Measured properties

Researchers measured Na (298 K) and found that its standard entropy is 51 J/(mol K). Researchers measured Co2SiO4 (Pnma, olivine, 298 K) and found that its standard entropy is 143 J/(mol K). When Sc (298 K) is measured, the standard entropy is 34 J/(mol K). When CuSO4(H2O)3 (monoclinic, 298 K) is measured, the standard entropy is 222 J/(mol K). When CaO (298.15 K) is measured, the standard entropy is 38 J/(mol K). When Ba (Im-3m, bcc, 298 K) is measured, the standard entropy is 62 J/(mol K). Researchers measured CaSiO3 (α, 298 K) and found that its standard entropy is 87 J/(mol K). Researchers measured Cs (cubic) and found that its standard entropy is 85 J/(mol K). When MgBr2 (P-3m1, hexagonal, 298.15 K) is measured, the standard entropy is 117 J/(mol K). Researchers measured Rh (fcc, 298 K) and found that its standard entropy is 32 J/(mol K). Researchers measured (NH4)2SiF6 (cubic) and found that its standard entropy is 284 J/(mol K). When Sn (white tin, 298.15 K) is measured, the standard entropy is 51 J/(mol K).